## InSb (acceptor, thermal activation energy, Na 1.6e15 cm-3, 90% compensated, before irradiation, for Ge)
Measured results
defect level above the valence band: 8.6 meV

## GaSb (double acceptor, first level, identification tentative, for native defect (Ga antisite or Ga vacancy-Ga antisite complex))
Measured results
defect level above the valence band: 33 meV

## GaAs (double acceptor, second ionisation, Ga on As site, for Ga antisite)
Measured results
defect level above the valence band: 230 meV

## In0.53Ga0.47As (shallow acceptor, for Si)
Measured results
defect level above the valence band: 25 meV